formula, source, transition pressure [GPa]
"Pb3(PO4)2 (monoclinic, to trigonal phase, approximate, 298 K)", experimental, 1.8
"NH4F (II, to NH4F III, 323 K)", experimental, 1.2011